By experiment, one obtains for Ba9MgNb14O45 a ferroelectric Curie temperature of -25 °C.
Measurements on BaTiO3 (film, enhanced in thin film, far above bulk) yield a ferroelectric Curie temperature of 500 °C.
By experiment, one obtains for Pb(Zn0.33333Nb0.66667)0.92Ti0.08O3 a ferroelectric Curie temperature of 160 °C.
Measurements on Pb3CdNb2O9 (perovskite, relaxor, permittivity maximum) yield a ferroelectric Curie temperature of 0 °C.
By experiment, one obtains for NaNO2 (III, transition to modulated phase II) a ferroelectric Curie temperature of 164 °C.
By experiment, one obtains for Sr2Bi4Ti5O18 (ceramic, five-layer Aurivillius, co-precipitation) a ferroelectric Curie temperature of 260 °C.
By experiment, one obtains for PrBi3Ti3O12 a ferroelectric Curie temperature of 400 °C.
By experiment, one obtains for Pb0.98La0.02(Zr0.65Ti0.35)0.995O3 (ceramic) a ferroelectric Curie temperature of 320 °C.